Reported measurements

MgAl2O4 (spinel, 71.7 wt% Al2O3) | experimental | density 3.578 g/cm³